Values from experiment

| formula | refractive index, experimental |
|---|---|
| CaB2O4(H2O)2 (at 589 nm, uralborite, middle principal value) | 1.609 |
| Al3(OH)3(PO4)2(H2O)5 (at 589 nm, wavellite, middle principal value) | 1.534 |
| PbSO4 (Pnma, at 430.8 nm, anglesite, greatest principal value, 293 K) | 1.9306 |
| NaCa2B9O14(OH)4(H2O)2 (P21/c, at 589 nm, studenitsite, least principal value) | 1.532 |
| ZrSiO4 (at 589 nm, zircon (high type), along c) | 1.984 |
| PbWO4 (P21/c, at 589 nm, monoclinic, least principal value) | 2.27 |
| HfO2 (film, at 8000 nm, e-beam evaporated) | 1.88 |
| CoSO4(H2O)7 (at 589 nm, middle principal value) | 1.483 |
| K4Th(SO4)4(H2O)2 (greatest principal value) | 1.557 |
| AlO(OH) (at 589 nm, diaspore) | 1.72 |
| Na2SO3 (at 589 nm, hexagonal, anisotropic crystal) | 1.565 |
| MgO (polycrystal, at 1000 nm, Intran 5) | 1.723 |
| CuCl (at 546 nm, cubic (-43m)) | 1.99 |
| NaAlSi3O8 (at 589 nm, albite, least principal value) | 1.532 |
| GaAs (at 1150 nm, 298 K) | 3.45 |
| MnTiO3 (at 589 nm, pyrophanite, in the basal plane) | 2.481 |
| Y2O3 (at 1000 nm) | 1.9 |
| (NH4)4CdCl6 (at 589 nm, in the basal plane, 298 K) | 1.6038 |
| CaWO4 (at 589.3 nm, in the basal plane) | 1.9181 |
| Na4P2O7(H2O)10 (C2/c, at 589 nm, monoclinic, greatest principal value) | 1.4604 |
| Mg(OH)2 (at 589 nm, brucite) | 1.566 |
| CaCO3 (R-3c, at 643 nm, calcite, in the basal plane, 291 K) | 1.655 |
| SiO2 (amorphous, at 587.6 nm, fused silica, dry, dried soot, Type IIIb) | 1.4585 |
| MgGeO3 (at 589 nm, least principal value) | 1.741 |